Experimental results

SnCl2 by measurement -> density 3.951 g/cm³
YbB6 (300 K) by measurement -> density 5.53 g/cm³
Al8V5 (I-43m, gamma-brass, Cu5Zn8 type) by measurement -> density 3.97 g/cm³
K2SeO3 by measurement -> density 2.851 g/cm³
In (face-centred tetragonal, 293 K) by measurement -> density 7.3 g/cm³
MnS (alabandite, specific gravity of mineral) by measurement -> density 4 g/cm³
MoB (I41/amd, α, theoretical (X-ray) density) by measurement -> density 8.77 g/cm³
CaMg(OH)(AsO4) (P212121, adelite, measured specific gravity) by measurement -> density 3.73 g/cm³
Na2GeS2(OH)2(H2O)5 (Pbcn, orthorhombic) by measurement -> density 1.95 g/cm³
TiO2 (powder, commercial pigment) by measurement -> density 3.88 g/cm³
Fe80P14B6 (amorphous) by measurement -> density 7.1 g/cm³
Gd (hexagonal, 298 K) by measurement -> density 7.898 g/cm³
NH4B5O6(OH)4 (larderellite) by measurement -> density 1.9 g/cm³
Al2O3 (θ, 293 K) by measurement -> density 3.56 g/cm³
MnCl2 (trigonal, 298 K) by measurement -> density 2.977 g/cm³
Ca2Fe3(AsO4)3O2(H2O)3 (arseniosiderite, natural mineral, specific gravity) by measurement -> density 3.88 g/cm³
CuSiF6(H2O)4 by measurement -> density 2.535 g/cm³
CaCO3 (R-3c, calcite, 298 K) by measurement -> density 2.717 g/cm³
Mg2Si (approximate value, cubic crystals, 293 K) by measurement -> density 2 g/cm³
TiO0.97 (cubic, macroscopic density, quenched from 1000 C, vacancy-containing, 298 K) by measurement -> density 4.953 g/cm³
NbCl5 (298 K) by measurement -> density 2.73 g/cm³
TeO2 (Pbca, tellurite, calculated from unit cell) by measurement -> density 5.83 g/cm³
KClO4 (orthorhombic, 298 K) by measurement -> density 2.5298 g/cm³
Sr (Im-3m, β, bcc, X-ray density, 887 K) by measurement -> density 2.55 g/cm³
As4S3 (Pnma, dimorphite, measured density) by measurement -> density 3.58 g/cm³
PH4Br by measurement -> density 2.38 g/cm³
C (graphite, hexagonal, theoretical density from lattice) by measurement -> density 2.26 g/cm³
NaClO3 (288 K) by measurement -> density 2.489 g/cm³
LiCl(H2O) by measurement -> density 1.8 g/cm³
CaCu(AsO4)(OH) (conichalcite) by measurement -> density 4.33 g/cm³
C (graphite, natural graphite, 298 K) by measurement -> density 2.26 g/cm³
Ni11As8 (maucherite, calculated from X-ray cell) by measurement -> density 8.03 g/cm³